| Crystal | E_g (eV) |
|---|---|
| Na2SrGeS4 | 3.8 |
| CeIrGe3 | 0 |